Values from experiment

formula, source, diffusion prefactor D0 [cm²/s]
"Ag0.06Au0.94 (110mAg tracer, for Ag, 936 to 1234 K)", experimental, 0.072
"Fe (γ, for Cr, 1173 to 1618 K)", experimental, 0.17
"Zr (Im-3m, bcc, for Zr)", experimental, 1.3
"KCl (for Tl, 500 to 730 K)", experimental, 5.8e-11
"BeO (for Be, 2033 to 2273 K)", experimental, 1.23e-06
Fe (for B), experimental, 0.0023
"Fe (Im-3m, α, for C, 623 to 1123 K)", experimental, 0.0042
CdS (for Ag), experimental, 25
"Fe (Fm-3m, γ (fcc), for C)", experimental, 0.1
"NaCl (for Ca, 703 to 1023 K)", experimental, 0.0006
"Cr0.1Ti0.9 (polycrystal, for Cr, 1198 to 1453 K)", experimental, 0.02
"Si0.2Ge0.8 (film, relaxed, for As, 969 to 1198 K)", experimental, 11